Values from experiment

As measured, Cu2FeSnS4 (I-42m, stannite, 300 K) is found to have a unit cell of a = 5.46 Å, c = 10.72 Å.
As measured, SrZrO3 (perovskite, distorted perovskite, multiple cell) is found to have a unit cell of a = 8.21 Å, b = 8.21 Å, c = 8.21 Å.
IrGe1.5S1.5 (cubic) was studied experimentally, and its unit cell equals a = 8.29 Å.
As measured, K3Sb (Fm-3m, cubic, BiF3 type) is found to have a unit cell of a = 8.49 Å.
GaPt3 (P4/mbm, γ2', GaPt3 type) was studied experimentally, and its unit cell equals a = 5.47 Å, c = 7.89 Å.
As measured, EuO (fcc) is found to have a unit cell of a = 5.14 Å.
As measured, In2S3 (Fd-3m, β, spinel) is found to have a unit cell of a = 10.79 Å.
As measured, WO3 (P4/nmm, powder, tetragonal, 1043 K) is found to have a unit cell of a = 5.25 Å, c = 3.92 Å.